[measured] Cu (polycrystal, electrolytic tough pitch copper, about 99.95% Cu, 293 to 573 K): linear thermal expansion coefficient = 18 10⁻⁶/K
[measured] PuO2 (673 K): linear thermal expansion coefficient = 10 10⁻⁶/K
[measured] SiC (ceramic, pressureless sintered, at least 97 wt% SiC, density 3.1 g/cm3, 298 to 673 K): linear thermal expansion coefficient = 3.5 10⁻⁶/K
[measured] Mg2Sn (500 K): linear thermal expansion coefficient = 17 10⁻⁶/K
[measured] Sm2O3 (B, 298 to 1273 K): linear thermal expansion coefficient = 10 10⁻⁶/K
[measured] Fe (bcc, 298 K): linear thermal expansion coefficient = 11 10⁻⁶/K
[measured] ThO2 (1200 K): linear thermal expansion coefficient = 10 10⁻⁶/K
[measured] Ge (273 to 373 K): linear thermal expansion coefficient = 6.1 10⁻⁶/K
[measured] Bi1.8Dy0.2Ru2O7 (Fd-3m, powder, pyrochlore, 300 to 1100 K): linear thermal expansion coefficient = 12 10⁻⁶/K
[measured] Al2O3 (R-3c, α (corundum), along c, 273 to 400 K): linear thermal expansion coefficient = 6.3 10⁻⁶/K
[measured] CaB6 (cubic): linear thermal expansion coefficient = 6.5 10⁻⁶/K
[measured] TiO2 (P42/mnm, rutile, along a, 299 to 728 K): linear thermal expansion coefficient = 8.2 10⁻⁶/K
[measured] NaBr (Fm-3m, rock-salt, 6.072 K): linear thermal expansion coefficient = 0.041 10⁻⁶/K
[measured] SrTiO3 (cubic): linear thermal expansion coefficient = 8.3 10⁻⁶/K
[measured] Sc (α, along a, 298 K): linear thermal expansion coefficient = 7.6 10⁻⁶/K
[measured] SiC (300 K): linear thermal expansion coefficient = 3.2 10⁻⁶/K
[measured] MgAl2O4 (Fd-3m, spinel, 313 K): linear thermal expansion coefficient = 5.9 10⁻⁶/K
[measured] SiC (F-43m, polycrystal, 3C, CVD, commercial PureSiC grade, 298 K): linear thermal expansion coefficient = 2.2 10⁻⁶/K
[measured] Ca0.7Sr0.3F2 (Fm-3m, powder, fluorite, 678 K): linear thermal expansion coefficient = 21 10⁻⁶/K
[measured] Ag: linear thermal expansion coefficient = 20 10⁻⁶/K
[measured] Mn3Zn0.99N (polycrystal, M_NTE antiferromagnetic antiperovskite, 135 to 185 K): linear thermal expansion coefficient = 0.86 10⁻⁶/K
[measured] Al2O3 (along c, 0 to 273 K): linear thermal expansion coefficient = 1.9 10⁻⁶/K
[measured] Cu2SnS3 (polycrystal, high-temperature cubic): linear thermal expansion coefficient = 7.8 10⁻⁶/K
[measured] Bi2Sr2Ca2Cu3O10 (2223, tetragonal): linear thermal expansion coefficient = 12 10⁻⁶/K